The gap of mercuric chloride (HgCl2) (4.4 eV) is narrower than that of lithium chloride (LiCl) (9.4 eV).